Mn3Al2(SiO4)3 (Ia-3d, spessartine garnet) was studied experimentally, and its density equals 4.15 g/cm³.
Cu3SbS3 (skinnerite, monoclinic) was studied experimentally, and its density equals 5.07 g/cm³.
As measured, (NH4)0.5Co1.25(H2O)2(BP2O8)(H2O)0.5 (hexagonal, calculated from X-ray cell) is found to have a density of 2.634 g/cm³.
As measured, PuOCl (tetragonal) is found to have a density of 8.82 g/cm³.